[lab-measured] Fe0.51Ni0.49 (composition converted from 50 wt% Ni): resistivity = 46 μΩ cm
[lab-measured] Cr (bcc, 300 K): resistivity = 13 μΩ cm
[lab-measured] Pt0.798Ir0.202 (strain-gauge alloy, 20% Ir taken as weight percent): resistivity = 32 μΩ cm
[lab-measured] Al (film, metallized layer, less dense than bulk): resistivity = 3.9 μΩ cm
[lab-measured] Pa (polycrystal, 293 K): resistivity = 18 μΩ cm
[lab-measured] Au (298 K): resistivity = 2.4 μΩ cm
[lab-measured] TaGeSi (77 K): resistivity = 33 μΩ cm
[lab-measured] Nb (Im-3m, bcc, 293 K): resistivity = 14 μΩ cm
[lab-measured] Ni (wire for detector filaments, 293 K): resistivity = 6.9 μΩ cm
[lab-measured] Ag (polycrystal, 973.2 K): resistivity = 6.1 μΩ cm
[lab-measured] Pt (ideal, residual resistivity subtracted, 273 K): resistivity = 9.6 μΩ cm
[lab-measured] Fe5Si3 (293 K): resistivity = 199 μΩ cm
[lab-measured] TaSe2 (2H, in the basal plane, 300 K): resistivity = 130 μΩ cm
[lab-measured] Ni (300 K): resistivity = 7.2 μΩ cm
[lab-measured] Ti (ideal, residual resistivity subtracted, 160 K): resistivity = 18 μΩ cm
[lab-measured] IrO2 (P42/mnm, rutile, along [001], 298 K): resistivity = 49 μΩ cm
[lab-measured] Zr3Ge: resistivity = 142 μΩ cm
[lab-measured] Co (Fm-3m, A1, 273 K): resistivity = 4.7 μΩ cm
[lab-measured] Au (given as conductivity, 273 K): resistivity = 2.1 μΩ cm
[lab-measured] Ag (fcc, 293 K): resistivity = 1.6 μΩ cm
[lab-measured] YBa2Cu3O7 (film, approximate, mixed a- and c-axis textured film on (100) SrTiO3, 100 K): resistivity = 200 μΩ cm
[lab-measured] Pt (1200 K): resistivity = 41 μΩ cm
[lab-measured] TiSi2 (film, C54, approximate, after second anneal): resistivity = 15 μΩ cm
[lab-measured] Cu (DC conductivity): resistivity = 1.5 μΩ cm